According to lab measurements, C (graphite, isosteric, zero-coverage limit, for C2H4, 229.1 to 266.2 K) has a heat of adsorption of 4.5 kcal/mol.

According to lab measurements, Au (bulk gold, zero coverage limit, for CO) has a heat of adsorption of 10.9 kcal/mol.

In the laboratory, C (powder, graphite, graphitized carbon black Sterling MTG, isosteric, zero coverage, for C6H14) shows a heat of adsorption of 10.4 kcal/mol.

In the laboratory, Pt ((111) face, metal-H bond strength, flat terrace sites, for H) shows a heat of adsorption of 56.3 kcal/mol.